[measured] Zr5Si3: density = 5.99 g/cm³
[measured] CrOCl: density = 3.5 g/cm³